Values from experiment

MnGa2O4 (Fd-3m, cubic) was studied experimentally, and its Curie-Weiss temperature equals -154 K. Pr0.95Mn1.05O3 (powder) was studied experimentally, and its Curie-Weiss temperature equals 25 K. As measured, Ge0.99Mn0.01Te is found to have a Curie-Weiss temperature of 3.3 K. UCd11 (Curie-Weiss fit 80-300 K) was studied experimentally, and its Curie-Weiss temperature equals -20 K. HoTiO3 (along a) was studied experimentally, and its Curie-Weiss temperature equals -44 K. BaCo2P2 (I4/mmm, ThCr2Si2 type, Curie-Weiss fit 200-300 K, along a) was studied experimentally, and its Curie-Weiss temperature equals -300 K. V2O3 (metallic state) was studied experimentally, and its Curie-Weiss temperature equals -600 K. PrMn4Al8 (I4/mmm, ThMn12 type) was studied experimentally, and its Curie-Weiss temperature equals -1 K. As measured, Pb(Fe0.5Nb0.5)O3 (polycrystal, perovskite, Curie-Weiss fit above 155 K) is found to have a Curie-Weiss temperature of -118 K. KCr(SO4)2(H2O)12 was studied experimentally, and its Curie-Weiss temperature equals 0.2 K. U3As4 (I-43d, Th3P4 type) was studied experimentally, and its Curie-Weiss temperature equals 200 K. FeF2 (P42/mnm, rutile) was studied experimentally, and its Curie-Weiss temperature equals -82 K.